{"formula": "Ba (at 578 nm, in vacuum)", "source": "experimental", "refractive index": 0.88}
{"formula": "ZnS (polycrystal, at 4250 nm, hot-pressed)", "source": "experimental", "refractive index": 2.2491}